compound, source, elastic constant C12 [GPa]
"ZnS (F-43m, zinc blende)", measured, 62.7
"LiF (Fm-3m, NaCl type, adiabatic, 298 K)", measured, 47.67